Values from experiment

- SiC (hexagonal (α), p-type, Al- or B-doped, 1e17-1e18 holes per cm3, 300 K): hole mobility (experimental) 50 cm²/(V s)